Experimental results

Task: give the experimental result for Sr1.95Eu0.05FeMoO6 (I4/m, tetragonal double perovskite, 16.39% Fe/Mo antisite defects).
Answer: unit cell a = 5.574 Å, c = 7.898 Å

Q: What unit cell has been measured for ThRu3B2 (P6/mmm, hexagonal CeCo3B2 type)?
A: c = 3.07 Å.

Task: give the experimental result for Pb10(PO4)6F2 (P63/m, apatite).
Answer: unit cell a = 9.777 Å

Task: give the experimental result for Na3Li3Rh2F12 (Ia-3d, garnet).
Answer: unit cell a = 12.415 Å

Task: give the experimental result for Pb2SO5 (monoclinic).
Answer: unit cell a = 13.75 Å, b = 5.68 Å, c = 7.05 Å

Task: give the experimental result for Ni2MnGa (Fm-3m, austenite).
Answer: unit cell a = 5.81 Å

Q: What unit cell has been measured for TbCoO3 (orthorhombic)?
A: a = 5.2 Å, b = 5.394 Å, c = 7.421 Å.

Q: What unit cell has been measured for HgBa2CuO4 (tetragonal Hg-1201)?
A: a = 3.87 Å, c = 9.51 Å.

Q: What unit cell has been measured for CdSc (Pm-3m, CsCl type, 298 K)?
A: a = 3.513 Å.

Q: What unit cell has been measured for AlAsO4 (trigonal, 293 K)?
A: a = 5.027 Å.

Task: give the experimental result for LuOOH (monoclinic).
Answer: unit cell a = 5.955 Å, b = 3.55 Å, c = 4.23 Å

Task: give the experimental result for Mn (β, metastable, retained by quenching, 298 K).
Answer: unit cell a = 6.302 Å